Values from experiment

| compound | bond length [Å], experimental |
|---|---|
| Tl4Pt(CN)4CO3 (P4/mcc, tetragonal, for C-N) | 1.16 |
| RuO2 (P42/mnm, rutile, shortest metal-metal distance, for Ru-Ru) | 3.107 |
| H2O (ice Ih, hydrogen-bonded O-O distance, oblique to c, for O-O, 223 K) | 2.76 |
| (NH4)4P4O12 (Cmce, P(1)-O(4), shared oxygen, for P-O) | 1.63 |
| H(H2O)2Tc8Br13 (P21/c, bridging Br, for Tc-Br) | 2.51 |
| Co3O4 (Fd-3m, spinel, tetrahedral Co2+ site, for Co-O) | 1.93 |
| GaS (hP8, for Ga-Ga) | 2.45 |
| La1.85Sr0.15CuO4 (La-O(2), shorter bond, for La-O) | 2.39 |